## ZnSe
Measured results
bulk modulus: 59.5 GPa